Laboratory data

Task: give the experimental result for CoO (Fm-3m, NaCl type).
Answer: Néel temperature 293 K

Task: give the experimental result for TbAl.
Answer: Néel temperature 72 K